Measured properties

Task: give the experimental result for Mo2B5 (R-3m, Mo2B5 type).
Answer: Vickers hardness 2350 kgf/mm²

Task: give the experimental result for Ti.
Answer: Vickers hardness 100 kgf/mm²

Q: What Vickers hardness has been measured for CoCrFeMnNi (polycrystal, fcc, as-built by selective laser melting)?
A: 212 kgf/mm².

Task: give the experimental result for SiC (ceramic, representative value for bearing-grade ceramic).
Answer: Vickers hardness 2800 kgf/mm²